Reported measurements

## CaTe3O8 (carlfriesite)
Measured results
unit cell: a = 12.58 Å, b = 5.66 Å, c = 9.99 Å

## Mg1.14Fe0.86SiS4 (olivine type)
Measured results
unit cell: a = 12.59 Å, b = 7.33 Å, c = 5.87 Å

## VO(PO4) (P4/n, α)
Measured results
unit cell: a = 6.2 Å

## Sr2TiO4 (I4/mmm, K2NiF4 type)
Measured results
unit cell: a = 3.88 Å, c = 12.6 Å

## Ca2SiO4 (P63/mmc, belite α)
Measured results
unit cell: a = 5.42 Å, c = 7.03 Å

## Ag2Cd3 (cubic, 52 atoms per cell)
Measured results
unit cell: a = 9.99 Å

## AcF3 (P-3c1, powder, LaF3 type, along a)
Measured results
unit cell: a = 7.41 Å

## Ca6Al2(SO4)3(OH)12(H2O)24 (P63/mmc, ettringite, approximate)
Measured results
unit cell: c = 21.44 Å

## Mo2BC (orthorhombic, nominal composition)
Measured results
unit cell: a = 3.09 Å, b = 17.35 Å, c = 3.05 Å

## RbPO3 (powder, II)
Measured results
unit cell: a = 14.47 Å, b = 4.63 Å, c = 11.16 Å

## RbMg2C60 (fcc, nominal composition, RbCl by-product present)
Measured results
unit cell: a = 14.43 Å

## UPt3 (P-3m1, hexagonal)
Measured results
unit cell: a = 5.71 Å, c = 4.86 Å